Reported measurements

## (NH4)3CeF7(H2O)
Experimental results
monoclinic angle β: 95.7 °